- Cu (polycrystal, rolled and annealed foil, typical): Young's modulus (lab-measured) 117 GPa
- Ti3SiC2 (polycrystal, individual grains, load normal to basal planes, along c): Young's modulus (lab-measured) 346 GPa
- Si3N4 (ceramic, hot-pressed, typical grade): Young's modulus (lab-measured) 290 GPa
- SiC (typical value): Young's modulus (lab-measured) 430 GPa
- Au (Fm-3m, fcc, approximate): Young's modulus (lab-measured) 80 GPa
- Al (technical grade): Young's modulus (lab-measured) 69.6 GPa
- C (amorphous, glassy carbon, glassy carbon grade GC20): Young's modulus (lab-measured) 32 GPa
- Sn19.3Cu4.7P22I8 (298 K): Young's modulus (lab-measured) 84 GPa
- FeNiCo (polycrystal): Young's modulus (lab-measured) 162 GPa
- Ni (polycrystal, 10 um grain size): Young's modulus (lab-measured) 207 GPa
- AlN: Young's modulus (lab-measured) 350 GPa
- Al2O3 (ceramic, grain size 8 um, 98.7% dense): Young's modulus (lab-measured) 371 GPa
- SiO2 (amorphous, fiber, 298 K): Young's modulus (lab-measured) 72 GPa
- PbTe: Young's modulus (lab-measured) 70 GPa
- W: Young's modulus (lab-measured) 403.45 GPa
- Co (298 K): Young's modulus (lab-measured) 209 GPa
- Pt (298 K): Young's modulus (lab-measured) 160.83 GPa
- Si5.8Al0.2O0.2N7.8 (ceramic, β-sialon, sintered with Y2O3 additive, about 98% dense, 298 K): Young's modulus (lab-measured) 313 GPa
- TiO2 (film, 50 nm thick ALD film, from frequency shift and film density): Young's modulus (lab-measured) 91 GPa
- Na (Im-3m, bcc, 90 K): Young's modulus (lab-measured) 8.92 GPa
- Si ((111) face, face is wafer orientation): Young's modulus (lab-measured) 187 GPa
- W (body-centered cubic): Young's modulus (lab-measured) 397 GPa
- SiC (film, CVD coating on graphite, 298 K): Young's modulus (lab-measured) 420 GPa
- B4C (whisker, tensile modulus along whisker axis): Young's modulus (lab-measured) 450 GPa